Reported measurements

When YSr2Cu2.6Fe0.4O7 (doublet III, octahedral Fe on Cu(1) site; oxygen content nominal, for Fe, 298 K) is measured, the quadrupole splitting is 0.32 mm/s.